Reported measurements

Mg(OH)2 (brucite, 298 K) by measurement -> heat capacity 77.03 J/(mol K)
Ni (fcc) by measurement -> heat capacity 26.07 J/(mol K)
UO3 (orthorhombic, 298 K) by measurement -> heat capacity 81.67 J/(mol K)
Sn (nominal value for 0-200 C) by measurement -> heat capacity 27.3 J/(mol K)
KBr (298 K) by measurement -> heat capacity 53.85 J/(mol K)
Cu (mean over range, 273 to 373 K) by measurement -> heat capacity 24.1 J/(mol K)
NH4NO3 (solid, 298.15 K) by measurement -> heat capacity 139.1 J/(mol K)
InP (F-43m, zincblende, 300 K) by measurement -> heat capacity 44.6 J/(mol K)
Ag (298 K) by measurement -> heat capacity 25.52 J/(mol K)
Al (approximate value, 293 K) by measurement -> heat capacity 24.2 J/(mol K)
TiO2 (P42/mnm, ceramic, rutile) by measurement -> heat capacity 60 J/(mol K)
Al2O3 (δ, 298 K) by measurement -> heat capacity 81.8 J/(mol K)
CdBr2 (298.15 K) by measurement -> heat capacity 76.57 J/(mol K)
MgTiO3 (298 K) by measurement -> heat capacity 91.88 J/(mol K)
Si (mean over 0-100 C, 273 to 373 K) by measurement -> heat capacity 21.1 J/(mol K)
FeCO3 (siderite, 300 K) by measurement -> heat capacity 82.69 J/(mol K)